Ho by measurement -> Néel temperature 132.5 K